{"formula": "LiNbO3 (at 299792 nm, at 1 THz)", "source": "experimental", "refractive index": 5.156}
{"formula": "Al2O3 (at 632.8 nm, ruby, in the basal plane)", "source": "experimental", "refractive index": 1.766}
{"formula": "Zr(NO3)4(H2O)5 (at 589 nm, greatest principal value)", "source": "experimental", "refractive index": 1.61}
{"formula": "Mg0.8Fe1.2SiO4 (Pnma, at 589 nm, olivine, middle principal value)", "source": "experimental", "refractive index": 1.777}